| formula | Debye temperature [K], experimental |
|---|---|
| Zn (best overall fit to heat capacity data, calorimetric) | 327 |
| Er (from heat capacity near T = half theta, calorimetric) | 165 |
| AlPO4 (α-quartz type, elastic, 298 K) | 492.5 |
| Al (limit T to 0 K, calorimetric, 0 K) | 426 |
| Pd17Se15 (polycrystal, calorimetric) | 233.3 |
| Tm (at 0 K, elastic) | 200 |
| InSb (F-43m, zincblende, calorimetric, 250 K) | 204 |
| RbI (Fm-3m, NaCl structure, from room-temperature elastic constants, elastic, 298 K) | 108 |
| Rb (low-temperature limit where available, calorimetric) | 55 |
| SiO2 (α-quartz, elastic, 298 K) | 570 |
| TiH1.85 (calorimetric) | 268.2 |
| Ti0.85Mo0.15 (β) | 295 |
| Fe (powder, α, diffraction, 286 to 1190 K) | 389 |
| PtSb2 (approximate, calorimetric, 100 K) | 280 |
| Ag (Debye fit to heat capacity at T near Debye temperature, calorimetric) | 220 |
| KCl (low-temperature limit, T^3 region, calorimetric) | 233 |